## Gd3Ga5O12 (Nd-doped)
Measured results
heat capacity: 380 J/(mol K)